- TiC (microhardness at 1 N load): Vickers hardness (experimental) 30 GPa
- Ta (293 K): Vickers hardness (experimental) 0.89 GPa